composition & method & formation enthalpy [kcal/mol] \\
\hline
RbH (Fm-3m, rock-salt) & experiment & -13 \\
MoO3 (291 K) & experiment & -176 \\
As (amorphous, β, relative to α gray As, 298 K) & experiment & 1 \\
Na2SO4 (orthorhombic) & experiment & -331 \\
Al2SiO5 (andalusite, 298 K) & experiment & -617 \\
CdSO4(H2O)1 (298 K) & experiment & -294 \\
CuCl & experiment & -33 \\
DyI3 (β, 298 K) & experiment & -144 \\
BaTiO3 & experiment & -395 \\
SiO2 (γ-tridymite, low-temperature form, below 390 K, 298 K) & experiment & -216 \\
CoS (α, 298 K) & experiment & -19 \\
Al2SiO5 (disthene (kyanite), 298 K) & experiment & -617 \\
CuBr (298 K) & experiment & -25 \\
PbO2 (298 K) & experiment & -66 \\
Nb2O5 (high-temperature form, 298 K) & experiment & -454 \\
(NH4)2SO4 (298 K) & experiment & -282 \\
UO2Cl2 (298 K) & experiment & -291 \\
Li2O2 (298 K) & experiment & -151 \\
OsP2 (298 K) & experiment & -40 \\
LiCl(H2O)1 (298 K) & experiment & -170 \\
MnSe (298 K) & experiment & -37 \\
Ba(ClO4)2 & experiment & -201 \\
CaI2 & experiment & -128 \\
SnS2 (berndtite) & experiment & -37 \\